When WB (orthorhombic, NiB type) is measured, the unit cell is a = 3.19 Å, b = 8.4 Å, c = 3.07 Å. Researchers measured Bi5LaTi3Fe2O18 (Aurivillius, orthorhombic) and found that its unit cell is a = 5.445 Å, b = 5.453 Å, c = 49.469 Å. Researchers measured S (α (A16)) and found that its unit cell is a = 10.5 Å, b = 12.95 Å, c = 24.6 Å. When Mn5Ga7 (orthorhombic) is measured, the unit cell is a = 45.7 Å, b = 12.5 Å, c = 14.4 Å. Researchers measured Nb (film, cubic, pulsed laser deposited on MgO (100) at 600 °C) and found that its unit cell is a = 3.335 Å. Researchers measured Ge (undoped) and found that its unit cell is a = 5.656 Å. When Cu8GeS6 (F-43m, argyrodite-type, phase I (cubic), high-temperature phase, above about 330 K) is measured, the unit cell is a = 9.9 Å. Researchers measured Gd3Fe5O12 (Ia-3d, garnet) and found that its unit cell is a = 12.444 Å. Researchers measured CdYb4S7 (monoclinic) and found that its unit cell is a = 12.55 Å, b = 3.79 Å, c = 11.28 Å. Researchers measured Hg0.9Pb0.1Ba2Ca2Cu3O8 (P4/mmm, tetragonal) and found that its unit cell is a = 3.85 Å, c = 15.836 Å. Researchers measured CdF2 (Fm-3m, fluorite) and found that its unit cell is a = 5.411 Å. When Ca4Gd6Si6O24(OH)2 (apatite, hydrothermally synthesized) is measured, the unit cell is a = 9.43 Å, c = 6.89 Å. When Li2CeN2 (P-3m1) is measured, the unit cell is a = 3.557 Å, c = 5.496 Å. When NaBi (P4/mmm, L1_0, face-centred tetragonal cell) is measured, the unit cell is a = 4.9 Å, c = 4.8 Å. Researchers measured Ba3Zn2Fe40O65 (P63/mmc) and found that its unit cell is c = 79.36 Å. Researchers measured Ba(Er0.5U0.5)O3 ((NH4)3FeF6 type ordered perovskite) and found that its unit cell is a = 8.67 Å. Researchers measured Cu2AlHf (Fm-3m, L2_1 (Heusler)) and found that its unit cell is a = 6.172 Å. When Cr0.5Ni0.5 (Fm-3m, fcc A1, at solubility limit) is measured, the unit cell is a = 3.582 Å. When CsUF7 (tetragonal, 513 to 523 K) is measured, the unit cell is a = 5.48 Å, c = 5.33 Å. Researchers measured GdAl2 (Fd-3m, MgCu2 type) and found that its unit cell is a = 7.902 Å. When Pb3(SeO3)Cl4(H2O) (orlandiite) is measured, the unit cell is c = 9.233 Å. When Nb0.6Re0.4 (solid solution) is measured, the unit cell is a = 3.2 Å. Researchers measured Fe3Sn (hP8) and found that its unit cell is a = 5.46 Å. Researchers measured CaAl2Si2O8 (anorthite, triclinic, primitive cell) and found that its unit cell is a = 8.177 Å, b = 12.877 Å, c = 14.169 Å. When BaTiO3 (film, pseudocubic perovskite, pseudocubic, film on r-sapphire) is measured, the unit cell is a = 3.999 Å. When Dy (hexagonal) is measured, the unit cell is a = 3.59 Å. When MnO2 (ramsdellite) is measured, the unit cell is a = 4.52 Å, b = 9.27 Å, c = 2.87 Å. When BaGa2SiS6 (trigonal) is measured, the unit cell is a = 9.554 Å, c = 8.65 Å. Researchers measured HoH3 (P-3c1, HoH3 type) and found that its unit cell is a = 6.31 Å, c = 6.56 Å. Researchers measured CrCl3 and found that its unit cell is a = 6 Å, c = 17.3 Å. Researchers measured Rb2Au2Cd2S4 (orthorhombic) and found that its unit cell is a = 13.93 Å, b = 5.757 Å, c = 6.742 Å. When Pd5B2 (Pd5B2 type, monoclinic) is measured, the unit cell is a = 12.786 Å, b = 4.955 Å, c = 5.472 Å.